Measurements on Ni (crystal-vapour) yield a mean surface energy of 1.725 J/m².